Experimental results

formula, source, thermal conductivity [W/(m K)]
"ZnSe (Irtran 4 material, 327 K)", measured, 13
"NiO (Fm-3m, NaCl type, 0% porosity, 1273 K)", measured, 4.6
"Sn (pure, 273 K)", measured, 66
"Bi2S3 (Pnma, polycrystal, total, doped with 0.5 wt% SnI4, 323 K)", measured, 0.8
"ZrSiO4 (ceramic, zircon, 5-15% porosity, 373 K)", measured, 6.28
"LiSrAlF6 (colquiriite, Cr-doped laser crystal)", measured, 3.1
"Si (approximate, at unspecified elevated temperature)", measured, 83.1
BeO (1523 K), measured, 17.2
Sn, measured, 58.6
Be (400 K), measured, 161
Nb (293 K), measured, 53.6
"Ti (total, at twice the Debye temperature)", measured, 19
"Ni (99.9% pure, 273 K)", measured, 93.5
Mo (crucible material), measured, 146
"Mg0.78Fe0.22SiO3 (polycrystal, bronzite, mineral aggregate, average over orientations, 298 K)", measured, 4.16
Pb (293 K), measured, 35.59